Measured properties

Te (enthalpy of atomization at 298.15 K, 298.15 K) by measurement -> cohesive energy 196.7 kJ/mol
Ag (enthalpy of atomization at 298.15 K, 298.15 K) by measurement -> cohesive energy 284.6 kJ/mol
La (enthalpy of atomisation) by measurement -> cohesive energy 423 kJ/mol
Mg (heat of atomization at 298 K, 298 K) by measurement -> cohesive energy 151 kJ/mol
Ca3(PO4)2 (enthalpy of atomisation at 298.15 K, 298 K) by measurement -> cohesive energy 7278 kJ/mol
Cd (atomisation enthalpy at 298 K from standard-state element, 298 K) by measurement -> cohesive energy 111.8 kJ/mol
HgO (298 K) by measurement -> cohesive energy 401.32 kJ/mol
Si (enthalpy of atomization from standard state, 298 K) by measurement -> cohesive energy 456 kJ/mol
Mn (sublimation enthalpy at 298 K, 298 K) by measurement -> cohesive energy 283.3 kJ/mol
Ga (atomisation enthalpy at 298.15 K, 298 K) by measurement -> cohesive energy 277 kJ/mol
Li (standard atomization enthalpy at 298 K, not 0 K, 298 K) by measurement -> cohesive energy 159.3 kJ/mol
Cs (enthalpy of atomisation) by measurement -> cohesive energy 78 kJ/mol
Rh (standard enthalpy of atomisation at 298.15 K, 298 K) by measurement -> cohesive energy 555 kJ/mol
C (atomisation enthalpy at 298 K from standard-state element, 298 K) by measurement -> cohesive energy 716.87 kJ/mol
Sb (enthalpy of atomization of the standard state, 298 K) by measurement -> cohesive energy 259 kJ/mol
Sc (enthalpy of atomization at 298 K, 298 K) by measurement -> cohesive energy 377.8 kJ/mol